## Ho (onset of c-axis helical order)
Measured results
Néel temperature: 138 K

## MoSr2YCu2O8 (P4/mmm, polycrystal, 1212-type tetragonal, oxygen content 8-delta, sample about 90% single-phase)
Measured results
Néel temperature: 14 K

## DyPt2Si2 (P4/nmm, CaBe2Ge2 type)
Measured results
Néel temperature: 7 K

## URu2Si2 (hidden-order transition; antiferromagnetism not directly seen by NMR at ambient pressure)
Measured results
Néel temperature: 18 K

## CuBrPb2Nb3O10 (P4/mmm, approximate)
Measured results
Néel temperature: 6 K

## KMn0.74Ni0.26F3
Measured results
Néel temperature: 122 K

## (NH4)2FeF5 (β)
Measured results
Néel temperature: 13 K

## DyBi
Measured results
Néel temperature: 13 K

## Bi2Sr2YCu2O8 (approximate; oxygen excess y unspecified; order presumed antiferromagnetic)
Measured results
Néel temperature: 400 K

## YFeO3
Measured results
Néel temperature: 643 K

## TbO2 (Fm-3m)
Measured results
Néel temperature: 3 K

## YBaFe2O5 (approximate)
Measured results
Néel temperature: 430 K